Measured properties

composition, source, thermal conductivity [W/(m K)]
MgO (1273 K), lab-measured, 6.69
"Fe (RRR 300, smoothed fit to measured data, 600 K)", lab-measured, 54
"Cd (in the basal plane, 298 K)", lab-measured, 105
"Cu0.7Zn0.3 (brass, 70% Cu 30% Zn, 573.2 K)", lab-measured, 146